Experimental results

- WCl6: heat of fusion (lab-measured) 6.6 kJ/mol
- Al2O3 (R-3c, corundum, at 2327 K, from fits to measured enthalpies): heat of fusion (lab-measured) 111 kJ/mol
- Cd: heat of fusion (lab-measured) 6.29 kJ/mol
- FeTiO3: heat of fusion (lab-measured) 90.793 kJ/mol
- Ca (enthalpy term of linear free energy of melting): heat of fusion (lab-measured) 8.54 kJ/mol
- NaOH(H2O) (congruent melting): heat of fusion (lab-measured) 15.8 kJ/mol
- Li2HfCl6: heat of fusion (lab-measured) 37 kJ/mol
- InS (orthorhombic): heat of fusion (lab-measured) 36 kJ/mol
- NaSCN: heat of fusion (lab-measured) 18.62 kJ/mol
- GdI3: heat of fusion (lab-measured) 54 kJ/mol
- CeBr3: heat of fusion (lab-measured) 51.88 kJ/mol
- Pu: heat of fusion (lab-measured) 2.8 kJ/mol
- Zn: heat of fusion (lab-measured) 7.2 kJ/mol
- HF (solid, at the melting point): heat of fusion (lab-measured) 4.6 kJ/mol
- SiO2: heat of fusion (lab-measured) 8.514 kJ/mol
- TeO2: heat of fusion (lab-measured) 29.52 kJ/mol
- Na2CO3: heat of fusion (lab-measured) 29.28 kJ/mol
- Ga (Cmce, α-Ga): heat of fusion (lab-measured) 5.5898 kJ/mol
- H3PO3: heat of fusion (lab-measured) 12.8 kJ/mol
- Al (Fm-3m, α-Al, fcc): heat of fusion (lab-measured) 10.711 kJ/mol
- Na2MoO4: heat of fusion (lab-measured) 22.4 kJ/mol
- Te (P3121, A8): heat of fusion (lab-measured) 17.489 kJ/mol
- MnO (tabulated for use at 1600 °C): heat of fusion (lab-measured) 44.77 kJ/mol
- Na (cubic): heat of fusion (lab-measured) 2.6 kJ/mol
- NbO2 (γ): heat of fusion (lab-measured) 87.9 kJ/mol
- H4P2O7: heat of fusion (lab-measured) 9.2 kJ/mol
- Cr: heat of fusion (lab-measured) 20.87 kJ/mol
- NaBr: heat of fusion (lab-measured) 26.1 kJ/mol
- Yb (gamma): heat of fusion (lab-measured) 7.7 kJ/mol
- NaI: heat of fusion (lab-measured) 21.95 kJ/mol
- TlBr (Pm-3m, B2): heat of fusion (lab-measured) 16.4 kJ/mol
- Au: heat of fusion (lab-measured) 12.61 kJ/mol